Measured properties

ZnO (donor, interstitial, for H) by measurement -> defect level below the conduction band 37 meV
GaN (film, donor, ion-implanted and annealed, about 25% compensation assumed, for Si) by measurement -> defect level below the conduction band 28 meV
SiC (P63mc, film, 4H, donor, hexagonal C site, total N 3e15 cm-3, for N) by measurement -> defect level below the conduction band 59 meV
Si (donor, optical ionisation energy, for Mg) by measurement -> defect level below the conduction band 107.5 meV
GaAs (+/0 transition, undoped, for As vacancy) by measurement -> defect level below the conduction band 120 meV
SnO2 (double donor, doubly ionized state, for O vacancy) by measurement -> defect level below the conduction band 140 meV
Ge (substitutional donor, for Bi, 10 K) by measurement -> defect level below the conduction band 12.81 meV
Si (double donor, first donor level (0/+), optical ionization, for Te) by measurement -> defect level below the conduction band 199 meV
Ge (donor, ground state, for As) by measurement -> defect level below the conduction band 14.04 meV
GaAs (donor, As site, for S) by measurement -> defect level below the conduction band 5.9 meV
SiC (P63mc, 6H, donor, cubic site c2, for N) by measurement -> defect level below the conduction band 142.4 meV
Ge (donor, 1s(A1) ground state, for Bi) by measurement -> defect level below the conduction band 12.75 meV